Values from experiment

Q: What band gap has been measured for Ba3Zn6(TeO6)(Si2O7)2 (monoclinic)?
A: 4.4 eV.

Task: give the experimental result for P (Cmce, black, orthorhombic, from high-temperature intrinsic regime).
Answer: band gap 0.33 eV

Task: give the experimental result for ZnS (cubic, direct, 298 K).
Answer: band gap 3.54 eV

Q: What band gap has been measured for SbSI (Pna21, ferroelectric, indirect, light polarised perpendicular to c, indirect absorption edge analysis, in the basal plane, 265 K)?
A: 1.95 eV.

Q: What band gap has been measured for Cu2Se?
A: 1.2 eV.

Q: What band gap has been measured for CdTe (F-43m, zincblende, direct)?
A: 1.61 eV.

Q: What band gap has been measured for PbTe (Fm-3m, rocksalt, direct, 373 K)?
A: 0.34 eV.

Q: What band gap has been measured for Cs3Cu2I5 (film)?
A: 3.8 eV.

Q: What band gap has been measured for Bi2Fe4O9 (approximate value)?
A: 2.1 eV.

Q: What band gap has been measured for FeSi2 (Cmce, β, direct)?
A: 0.87 eV.

Task: give the experimental result for Bi2FeCrO6 (film, 100 nm thick film).
Answer: band gap 1.4 eV

Q: What band gap has been measured for Ag4RbI5 (300 K)?
A: 3.2 eV.

Task: give the experimental result for Te (300 K).
Answer: band gap 0.34 eV

Q: What band gap has been measured for Se (hexagonal tellurium structure, 298 K)?
A: 1.8 eV.

Task: give the experimental result for TiO2 (indirect allowed, bulk).
Answer: band gap 3.0 eV

Q: What band gap has been measured for Ca3N2 (Ia-3, α, anti-bixbyite)?
A: 1.55 eV.